Experimental results

## C (300 K)
Measured results
hole mobility: 1600 cm²/(V s)

## InP (F-43m, zincblende, approximate, doping below 1e15 cm-3, 77 K)
Measured results
hole mobility: 1000 cm²/(V s)

## GaAs (F-43m, zincblende, highest reported value, Hall, 300 K)
Measured results
hole mobility: 420 cm²/(V s)

## PbSe (298 K)
Measured results
hole mobility: 1500 cm²/(V s)

## Ge (Fd-3m, diamond cubic, intrinsic, drift, 298 K)
Measured results
hole mobility: 1850 cm²/(V s)

## ZnSe (highest reported, 300 K)
Measured results
hole mobility: 100 cm²/(V s)

## In0.09Ga0.91N (film, p-type, Mg-doped, Hall, 300 K)
Measured results
hole mobility: 10 cm²/(V s)

## Al0.48In0.52As (weak doping limit, 300 K)
Measured results
hole mobility: 100 cm²/(V s)